Laboratory data

When Ba14Cu3Ir8O33 (P321) is measured, the unit cell is a = 10.146 Å, c = 29.957 Å.